compound & method & hole mass [m_e] \\
\hline
Ge (Fd-3m, diamond, heavy holes) & experiment & 0.29 \\
SiC (6H, in the basal plane) & experiment & 0.66 \\
PbTe (longitudinal) & experiment & 0.31 \\
InP (heavy holes) & experiment & 0.61 \\
InP (split-off) & experiment & 0.2 \\
InSb (zincblende, light holes) & experiment & 0.0158 \\
PbS (Fm-3m, NaCl type, longitudinal, 4.2 K) & experiment & 0.105 \\
GaP (298 K) & experiment & 0.5 \\
InAs (F-43m, zinc blende, heavy holes, 300 K) & experiment & 0.41 \\
Ge (band curvature, light holes, 298 K) & experiment & 0.043 \\
CdS (P63mc, wurtzite, B valence band, in the basal plane) & experiment & 1 \\
GaAs (averaged curvature mass, heavy holes, 300 K) & experiment & 0.5 \\
PbSe (L valleys, longitudinal, 298 K) & experiment & 0.095 \\
ZnO (P63mc, wurtzite, average over valence bands) & experiment & 0.59 \\
CdSe & experiment & 0.5 \\
Pb0.865Sn0.135Te (Fm-3m, rock-salt, longitudinal) & experiment & 0.17 \\